Values from experiment

[lab-measured] MnCl2(H2O)4: unit cell = a = 11.194 Å, b = 9.527 Å, c = 6.202 Å
[lab-measured] NH4Cl (Fm-3m, rock salt, above 457 K): unit cell = a = 6.54 Å
[lab-measured] Ga2S3 (F-43m, powder, cubic, minor phase in multiphase phosphor): unit cell = a = 5.195 Å
[lab-measured] Co2ScSn (298 K): unit cell = a = 6.19 Å
[lab-measured] Sn2SBr2 (hexagonal): unit cell = a = 12.239 Å, c = 4.39 Å
[lab-measured] NaAl3(OH)6(SO4)2 (R-3m, natroalunite): unit cell = a = 6.99 Å
[lab-measured] UAgCu4 (F-43m, AuBe5 type): unit cell = a = 7.115 Å
[lab-measured] Mn2(OH)3Cl (kempite): unit cell = a = 6.49 Å, b = 9.52 Å, c = 7.12 Å
[lab-measured] ThSi2 (I41/amd, Cc (ThSi2 type)): unit cell = a = 4.107 Å
[lab-measured] Co(NH3)6I3 (J2_1 or related structure): unit cell = a = 10.89 Å
[lab-measured] Ca3Al2O6(CaCO3)(H2O)11: unit cell = c = 7.57 Å
[lab-measured] LuC2 (I4/mmm, CaC2 type, along a): unit cell = a = 3.563 Å
[lab-measured] CrP (MnP type, 298 K): unit cell = a = 3.114 Å, b = 6.018 Å, c = 5.36 Å
[lab-measured] Pb8O2Zn(OH)6(S2O3)4(H2O)2 (hydroredmondite, monoclinic): unit cell = a = 12.599 Å, b = 9.282 Å, c = 12.977 Å
[lab-measured] S (β-S8, monoclinic, ordered low-temperature form, 113 K): unit cell = a = 10.799 Å, b = 10.684 Å, c = 10.663 Å
[lab-measured] KAuBr4(H2O)2: unit cell = a = 9.579 Å, b = 12.006 Å, c = 8.48 Å
[lab-measured] LiNi0.6Co0.1Mn0.3O2 (R-3m, powder, α-NaFeO2 type, 3.67% Li/Ni site mixing): unit cell = a = 2.862 Å, c = 14.198 Å
[lab-measured] BaAl2YbSi2O2N5 (hexagonal): unit cell = a = 6.1 Å, c = 9.923 Å
[lab-measured] Tl3Rh(NO2)6 (J2_1 or related structure): unit cell = a = 10.91 Å
[lab-measured] Mg3Ce (Fm-3m, DO3): unit cell = a = 7.43 Å
[lab-measured] NaKZrSi3O9(H2O)2 (georgechaoite): unit cell = a = 11.836 Å, b = 12.94 Å, c = 6.735 Å
[lab-measured] AlN (P63mc, wurtzite, 300 K): unit cell = a = 3.11 Å, c = 4.98 Å
[lab-measured] Pr2O2S (P-3m1, La2O3 type): unit cell = a = 3.974 Å, c = 6.825 Å
[lab-measured] Cd4SiS6 (monoclinic): unit cell = b = 7.041 Å
[lab-measured] RuAsS (arsenopyrite type, 298 K): unit cell = c = 6.025 Å
[lab-measured] Mg (hexagonal): unit cell = a = 3.203 Å, c = 5.202 Å
[lab-measured] Nd2S3 (A-type): unit cell = a = 7.442 Å, b = 4.029 Å, c = 15.519 Å
[lab-measured] GdB66 (cubic): unit cell = a = 23.47 Å
[lab-measured] Nb2SnC (P63/mmc): unit cell = a = 3.2 Å, c = 13.8 Å
[lab-measured] V3Ga (cubic): unit cell = a = 4.816 Å
[lab-measured] Sc5Co4Si10 (P4/mbm, Sc5Co4Si10 type): unit cell = c = 3.936 Å
[lab-measured] Ti0.76Al0.24 (P63/mmc, α2): unit cell = a = 5.808 Å, c = 4.656 Å